Values from experiment

As measured, Ca12Al2Si18O33(OH)36 (tacharanite, cell with doubled b) is found to have a monoclinic angle β of 114 °.
EuCl3(H2O)6 (monoclinic) was studied experimentally, and its monoclinic angle β equals 93.67 °.